Experimental results

In the laboratory, AlFe3 (polycrystal, for Al, 823 to 903 K) shows a diffusion prefactor D0 of 174 cm²/s.